Reported measurements

Measurements on TiRu (Pm-3m, B2, congruent, approximate) yield a melting point of 2130 °C.